## Sr0.99La0.01F2.01 (Fm-3m, fluorite, directly measured, not X-ray density)
Experimental results
density: 4.29 g/cm³

## Pb6As2O7Cl4 (heliophyllite, measured specific gravity)
Experimental results
density: 6.89 g/cm³

## Al2O3 (melt-drawn fibre)
Experimental results
density: 4 g/cm³

## Tl
Experimental results
density: 11.9 g/cm³

## NbSi2
Experimental results
density: 5.7 g/cm³

## CaFeSi2O6 (C2/c, hedenbergite)
Experimental results
density: 3.54 g/cm³

## Cr (Im-3m, bcc, 293 K)
Experimental results
density: 7.188 g/cm³

## FeSO4(OH)(H2O)2 (parabutlerite)
Experimental results
density: 2.55 g/cm³

## Fe (P63/mmc, hcp, equation-of-state fit extrapolated to zero pressure)
Experimental results
density: 8.36 g/cm³

## UBi2 (tetragonal)
Experimental results
density: 12.38 g/cm³

## La2O3 (hexagonal, theoretical density)
Experimental results
density: 6.57 g/cm³

## MgAg (298 K)
Experimental results
density: 6.042 g/cm³

## MgSO4(Mg(OH)2)5(H2O)3 (whiskers)
Experimental results
density: 2.3 g/cm³

## W (initial density of shock-wave sample)
Experimental results
density: 19.17 g/cm³

## LiZr2(PO4)3 (directly measured density)
Experimental results
density: 3.14 g/cm³

## CdF2 (Fm-3m, powder, CaF2 type, 303 K)
Experimental results
density: 6.351 g/cm³

## Ru3Be17
Experimental results
density: 4.158 g/cm³

## AgGaTe2 (I-42d, chalcopyrite, 298 K)
Experimental results
density: 6.08 g/cm³

## Tb (Im-3m, β, body-centered cubic, 1562 K)
Experimental results
density: 7.82 g/cm³

## Pb3O4 (tetragonal, 298 K)
Experimental results
density: 8.92 g/cm³

## Eu(OH)2(H2O)
Experimental results
density: 4.67 g/cm³

## CaCO3 (calcite, natural mineral, given as specific gravity)
Experimental results
density: 2.72 g/cm³

## Cu5Pb2(UO2)2(SeO3)6(OH)6(H2O)2 (P-1, demesmaekerite, measured specific gravity)
Experimental results
density: 5.28 g/cm³

## VOF3 (292 K)
Experimental results
density: 2.46 g/cm³

## CrAl2S4 (Fd-3m, spinel)
Experimental results
density: 3.18 g/cm³

## Pb9As13S28 (liveingite, monoclinic, calculated from X-ray cell)
Experimental results
density: 5.52 g/cm³

## C (graphite, 298 K)
Experimental results
density: 2.2 g/cm³

## Dy2Pb(SiS4)2 (powder, calculated from X-ray cell)
Experimental results
density: 4.777 g/cm³

## MnFe2(PO4)2(OH)2(H2O)8 (P21/c, pseudolaueite)
Experimental results
density: 2.463 g/cm³

## WOCl4
Experimental results
density: 3.95 g/cm³

## Ho (hcp, 297 K)
Experimental results
density: 8.795 g/cm³

## Sr2SmSbO6 (tetragonal)
Experimental results
density: 6.26 g/cm³